La0.4Ba0.6Ti0.6Y0.4O3 (ceramic, microwave frequency) | experimental | static permittivity 57
ZnO (along the applied modulator field) | experimental | static permittivity 8.2
Li2SO4(H2O) (tensor component 33, along c, 298 K) | experimental | static permittivity 6.5
Ca0.85Nd0.1TiO3 (ceramic, at microwave frequencies) | experimental | static permittivity 141
C (diamond, high-pressure diamond) | experimental | static permittivity 5.7
LaAlO3 (perovskite, at microwave frequency) | experimental | static permittivity 23.4
Ca0.8Li0.1Nd0.1TiO3 (ceramic, microwave frequency) | experimental | static permittivity 134
La5Mg3Ta3O18 (ceramic, at 7.2 GHz) | experimental | static permittivity 22.5
ZnO (clamped (constant strain), 33 component, along c) | experimental | static permittivity 8.84
Bi0.47Na0.47Ba0.06Zr0.015Ti0.985O3 (ceramic) | experimental | static permittivity 1462
KBr (Fm-3m, NaCl structure, 298 K) | experimental | static permittivity 4.87
Ba3ZnTa2O9 (ceramic, complex perovskite, microwave, about 12 GHz) | experimental | static permittivity 30
CaF2 (Fm-3m, fluorite, microwave or radio frequency) | experimental | static permittivity 6.6
PbEr0.5Nb0.5O3 (ceramic, approximate value, antiferroelectric phase, 298 K) | experimental | static permittivity 100
Pb5Ge3O11 (constant strain (clamped), along polarisation direction, along c) | experimental | static permittivity 38.7
(CaTiO3)0.6(NdAlO3)0.4 (ceramic, perovskite, at microwave frequency) | experimental | static permittivity 37
Na2CO3(H2O)10 (293 K) | experimental | static permittivity 5.3
Sr4Ti3O10 (ceramic, microwave frequency) | experimental | static permittivity 76
Se (amorphous, at 100 Hz to 10 GHz, 298 K) | experimental | static permittivity 6
SiO2 (amorphous, fused silica, 10^2 to 10^10 Hz, 298 K) | experimental | static permittivity 3.78
LaAlO3 (at microwave frequency, approximate value for float-zone crystals) | experimental | static permittivity 24
CdO (Fm-3m, cubic) | experimental | static permittivity 21.9
Bi2O3 (amorphous, ac value) | experimental | static permittivity 62
SrBi2Ta2O9 (film, layered perovskite, Sr-deficient, Bi-rich precursor) | experimental | static permittivity 180
NiO (Fm-3m, NaCl type) | experimental | static permittivity 12
NH4H2PO4 (unclamped, along c) | experimental | static permittivity 15.5
Na0.97Ca0.03Al1.03Si2.97O8 (albite, at radio frequency) | experimental | static permittivity 5.58
CaTiO3 (microwave frequency, approximate) | experimental | static permittivity 160
GaAs (microwave substrate material) | experimental | static permittivity 12.9
Ca5Nb2Ti0.2Zr0.8O12 (ceramic, at 4.4 GHz) | experimental | static permittivity 34
RbI (Fm-3m, NaCl structure, 300 K) | experimental | static permittivity 4.93
CdGeAs2 (in the basal plane, 300 K) | experimental | static permittivity 15.2